composition & method & band gap [eV] \\
\hline
HgEuGeSe4 (orthorhombic) & experiment & 1.97 \\
ZnSe (direct, 300 K) & experiment & 2.8 \\
ZnSnAs2 (I-42d, chalcopyrite, conduction minimum at Gamma) & experiment & 0.73 \\
Ce3I(SiS4)2 (monoclinic) & experiment & 2.92 \\